Band gap
- Pb4SCl6: 2.5 eV
- Pb2GeS4: 2.29 eV